Values from experiment

[experimental] K2Co(SO4)2(H2O)6 (monoclinic, 298 K): density = 2.22 g/cm³
[experimental] SiO2 (P6222, high quartz): density = 2.53 g/cm³
[experimental] Ag8SiS6 (orthorhombic): density = 6.09 g/cm³
[experimental] CaAl2(Si2O7)(OH)2(H2O) (lawsonite, given as specific gravity): density = 3.09 g/cm³
[experimental] Dy (P63/mmc, hcp): density = 8.5 g/cm³
[experimental] ZrSiO4 (theoretical density): density = 4.56 g/cm³
[experimental] CdHo4S7 (C2/m, monoclinic): density = 6.41 g/cm³
[experimental] Bi12Cl14 (Pnnm): density = 6.56 g/cm³
[experimental] NiSO4(H2O)6: density = 2.1 g/cm³
[experimental] LiMnCrF6 (trigonal): density = 3.64 g/cm³
[experimental] SrFe12O19 (P63/mmc, magnetoplumbite): density = 5.11 g/cm³
[experimental] Al2O3 (R-3c, α-Al2O3, X-ray density, 298 K): density = 3.986 g/cm³
[experimental] Th (340 K): density = 11.68 g/cm³
[experimental] Ti3Al (P63/mmc, α2 (DO19)): density = 4.15 g/cm³
[experimental] Bi (specific gravity): density = 9.8 g/cm³
[experimental] SrNb2O6: density = 5.174 g/cm³